{"formula": "GaN (P63mc, 2H, optical transmission, 300 K)", "source": "lab-measured", "optical gap [eV]": 3.4}
{"formula": "Ba2TbBi0.5Sb0.5O6 (powder, direct transition assumed, diffuse reflectance)", "source": "lab-measured", "optical gap [eV]": 2.5}
{"formula": "BiOBr0.5I0.5 (powder, tetragonal, indirect, nanosheets about 15 nm thick, UV-Vis diffuse reflectance, 298 K)", "source": "lab-measured", "optical gap [eV]": 2.0}
{"formula": "Cu2O (film, direct, 230 nm thick film, average of three samples, Tauc plot)", "source": "lab-measured", "optical gap [eV]": 2.0}
{"formula": "V2O5 (film, sol-gel film annealed at 300 °C, optical absorbance)", "source": "lab-measured", "optical gap [eV]": 2.2}
{"formula": "Li2WO4 (direct allowed Tauc fit, UV-Vis Kubelka-Munk Tauc plot)", "source": "lab-measured", "optical gap [eV]": 4.1}
{"formula": "ZrScMo2VO12 (Pbcn, orthorhombic, approximate, lower of two absorption gaps reported, UV-vis absorption, 298 K)", "source": "lab-measured", "optical gap [eV]": 2.1}
{"formula": "TiO2 (I41/amd, film, anatase, N-doped, indirect allowed transition, Tauc plot)", "source": "lab-measured", "optical gap [eV]": 3.0}
{"formula": "AlN (P63mc, wurtzite, A/C exciton edge, not the smallest gap, optical absorption, 5 K)", "source": "lab-measured", "optical gap [eV]": 6.3}
{"formula": "Nd0.9Eu0.1CrO3 (Pnma, polycrystal, orthorhombic perovskite, direct, Tauc plot, UV-Vis diffuse reflectance)", "source": "lab-measured", "optical gap [eV]": 3.2}
{"formula": "Ca5(PO4)3OH (hydroxyapatite, diffuse reflectance spectroscopy)", "source": "lab-measured", "optical gap [eV]": 5.3}
{"formula": "SiC (R3m, 15R, exciton energy gap, exciton binding energy not added, 4.2 K)", "source": "lab-measured", "optical gap [eV]": 3.0}
{"formula": "CuI (F-43m, powder, γ, diffuse reflectance)", "source": "lab-measured", "optical gap [eV]": 2.9}
{"formula": "Cu2CdSnSe4", "source": "lab-measured", "optical gap [eV]": 1.0}
{"formula": "Ca3Al2Ge3O12 (garnet, approximate, absorption edge near 210 nm, diffuse reflectance)", "source": "lab-measured", "optical gap [eV]": 6.0}
{"formula": "Na0.776K0.024Ba0.2Nb0.72Sb0.08Ti0.2O3 (ceramic, direct-gap Tauc extrapolation, UV-visible Tauc plot)", "source": "lab-measured", "optical gap [eV]": 3.3}
{"formula": "CuInSe2 (film, spray pyrolysis film, high resistance, optical transmission)", "source": "lab-measured", "optical gap [eV]": 1.0}
{"formula": "Mg2NiH4 (film, film composition close to Mg2NiH4, optical transmission edge)", "source": "lab-measured", "optical gap [eV]": 1.6}
{"formula": "Bi2Se3 (approximate, absorption edge raised by carrier degeneracy, optical absorption)", "source": "lab-measured", "optical gap [eV]": 0.3}
{"formula": "RuPAs (powder, approximate, sintered powder, diffuse reflectance, 298 K)", "source": "lab-measured", "optical gap [eV]": 0.8}
{"formula": "C (Fd-3m, diamond, first observable absorption, clearest specimens, optical absorption)", "source": "lab-measured", "optical gap [eV]": 5.5}
{"formula": "MnTe (hexagonal, optical absorption and reflection, 300 K)", "source": "lab-measured", "optical gap [eV]": 1.2}
{"formula": "Cs5BiP4Se12 (Pmc21, nearly direct gap, nanofibers)", "source": "lab-measured", "optical gap [eV]": 1.9}
{"formula": "NiO (film, sputtered at 15.3% O2, annealed in oxygen at 400 C, optical transmission)", "source": "lab-measured", "optical gap [eV]": 3.8}
{"formula": "TiO2 (photocatalyst sample, diffuse reflectance Tauc plot)", "source": "lab-measured", "optical gap [eV]": 3.2}
{"formula": "Yb2O3", "source": "lab-measured", "optical gap [eV]": 5.2}
{"formula": "WS2 (monolayer, approximate optical transition energy)", "source": "lab-measured", "optical gap [eV]": 2.1}
{"formula": "V2O5 (film, orthorhombic, nanocrystalline, near stoichiometric, e-beam evaporated at 523 K)", "source": "lab-measured", "optical gap [eV]": 2.4}
{"formula": "Se (amorphous, 298 K)", "source": "lab-measured", "optical gap [eV]": 2.0}
{"formula": "Na0.5Bi0.5TiO3 (ceramic, UV-visible)", "source": "lab-measured", "optical gap [eV]": 3.0}
{"formula": "Si (amorphous, hydrogenated (a-Si:H))", "source": "lab-measured", "optical gap [eV]": 1.8}
{"formula": "ZnO (P63mc, film, wurtzite, direct, film on quartz, transmission, 298 K)", "source": "lab-measured", "optical gap [eV]": 3.2}